By experiment, one obtains for MgAl2O4 (Fd-3m, spinel, natural crystal, adiabatic, cation-disordered by quenching from about 1060 K, 298 K) an elastic constant C11 of 282.1 GPa.

Measurements on KF (200 K) yield an elastic constant C11 of 68.63 GPa.